Dy (P63/mmc, hcp) by measurement -> Poisson's ratio 0.243
Ta (isotropic aggregate, 293 K) by measurement -> Poisson's ratio 0.342
Yb0.13Ba0.10Co4Sb12 (polycrystal, spark plasma sintered) by measurement -> Poisson's ratio 0.2
Ti (298 K) by measurement -> Poisson's ratio 0.35
WC (hexagonal) by measurement -> Poisson's ratio 0.22
Si3N4 (ceramic, hot isostatically pressed, average of commercial grades) by measurement -> Poisson's ratio 0.28
CoO (polycrystal, cubic, polycrystal average from single-crystal data, 293 K) by measurement -> Poisson's ratio 0.332
CoO (Fm-3m, rock salt, Hill average from single-crystal constants, 303 K) by measurement -> Poisson's ratio 0.326
Pb by measurement -> Poisson's ratio 0.44
La0.18Y1.82O3 (polycrystal, 293 K) by measurement -> Poisson's ratio 0.3
NaCl (298 K) by measurement -> Poisson's ratio 0.25
TaC0.994 (polycrystal, 298 K) by measurement -> Poisson's ratio 0.24
Pt (annealed, 298 K) by measurement -> Poisson's ratio 0.396
BeO (ceramic, sintered, approximate, 298 K) by measurement -> Poisson's ratio 0.25
Ti4AlN3 (413 MAX phase) by measurement -> Poisson's ratio 0.22
Ni2SiO4 (olivine, Hill average of single-crystal constants, 298 K) by measurement -> Poisson's ratio 0.29
Gd3Sc2Ga3O12 (Ia-3d, garnet, Cr and Nd co-doped) by measurement -> Poisson's ratio 0.28
PbTe by measurement -> Poisson's ratio 0.22
Cr (isotropic aggregate, 293 K) by measurement -> Poisson's ratio 0.21
Tb (P63/mmc, alpha, hcp) by measurement -> Poisson's ratio 0.255
V (Im-3m, bcc) by measurement -> Poisson's ratio 0.363
Sb by measurement -> Poisson's ratio 0.251
ZrSi2 by measurement -> Poisson's ratio 0.22
Au (isotropic-solid value) by measurement -> Poisson's ratio 0.412
MoSi2 (298 K) by measurement -> Poisson's ratio 0.15
Rb (quasi-isotropic, 298 K) by measurement -> Poisson's ratio 0.3811
FeS2 (pyrite) by measurement -> Poisson's ratio 0.16
Nb2AlC (211 MAX phase) by measurement -> Poisson's ratio 0.21
TiC (Fm-3m, NaCl type, 293 K) by measurement -> Poisson's ratio 0.191
Cu (fcc, tension along [111], derived from measured elastic constants, along [111], 298 K) by measurement -> Poisson's ratio 0.27
KBr (Fm-3m, rock salt, Hill average of single-crystal constants, 298 K) by measurement -> Poisson's ratio 0.283
AlAs (F-43m, zincblende) by measurement -> Poisson's ratio 0.26